Values from experiment

In the laboratory, Pb2Te3O8 (orthorhombic, axis setting with a = 1883, b = 714 pm) shows a unit cell of c = 19.37 Å.